Laboratory data

Task: give the experimental result for UO2 (294 K).
Answer: unit cell a = 5.47 Å

Q: What unit cell has been measured for NaAl3(PO4)2(OH)4 (brazilianite, monoclinic)?
A: c = 7.1 Å.

Task: give the experimental result for KH2AsO4 (I-42d, tetragonal, 300 K).
Answer: unit cell a = 7.63 Å, c = 7.16 Å

Q: What unit cell has been measured for Na2CsC60 (fcc, sample No. 2 of two with same nominal composition)?
A: a = 14.18 Å.

Q: What unit cell has been measured for Th4S7 (P63/m, Th4S7 type)?
A: a = 11.04 Å, c = 3.98 Å.

Task: give the experimental result for MoSi2 (P6222, hexagonal C40, metastable phase).
Answer: unit cell a = 4.64 Å, c = 6.53 Å

Q: What unit cell has been measured for Ti2O3 (interpolated to stoichiometric composition, 298 K)?
A: a = 5.15 Å, c = 13.64 Å.

Q: What unit cell has been measured for Sm2Co14BH3.6 (P42/mnm, tetragonal, 298 K)?
A: a = 8.66 Å, c = 11.85 Å.

Task: give the experimental result for CaCO3 (aragonite).
Answer: unit cell a = 4.96 Å, b = 7.96 Å, c = 5.73 Å

Q: What unit cell has been measured for Fe2S3 (Fd-3m, gamma, spinel)?
A: a = 9.87 Å.

Q: What unit cell has been measured for V2H (β1, monoclinic)?
A: a = 4.46 Å, b = 3 Å, c = 4.48 Å.

Q: What unit cell has been measured for K2MgF4 (tetragonal)?
A: a = 3.98 Å, c = 13.16 Å.

Task: give the experimental result for Gd3Fe0.5SnS7 (hexagonal).
Answer: unit cell a = 9.72 Å, c = 6.18 Å

Q: What unit cell has been measured for Pr2O3 (P-3m1, La2O3 type)?
A: c = 5.95 Å.

Q: What unit cell has been measured for Hg3Pb16Sb18S46 (marrucciite, monoclinic)?
A: a = 48.12 Å.

Q: What unit cell has been measured for Cu2ZnGeSe4 (tetragonal)?
A: c = 11.04 Å.

Q: What unit cell has been measured for NaPrO2 (I41/amd, α-LiFeO2 type)?
A: a = 4.76 Å, c = 10.96 Å.

Task: give the experimental result for Rb2MnCl4 (I4/mmm, powder, K2NiF4 type).
Answer: unit cell c = 16.17 Å

Task: give the experimental result for Bi2Sr2Ca2Cu3O10 (Bi2223).
Answer: unit cell c = 37.08 Å

Q: What unit cell has been measured for Cu2ZnSnS4 (stoichiometric)?
A: a = 5.43 Å, c = 10.86 Å.

Task: give the experimental result for Cs2Sr(N3)4.
Answer: unit cell a = 12.64 Å, b = 14.54 Å, c = 11.83 Å

Q: What unit cell has been measured for Ca(UO2)2(PO4)2(H2O)8 (I4/mmm, autunite, tetragonal)?
A: a = 6.99 Å, c = 20.63 Å.

Q: What unit cell has been measured for CsCB11H12 (R3, powder, γ, 303 K)?
A: a = 20.95 Å, c = 13.24 Å.

Task: give the experimental result for Ca3Bi(PO4)3 (I-43d, powder, eulytite).
Answer: unit cell a = 9.98 Å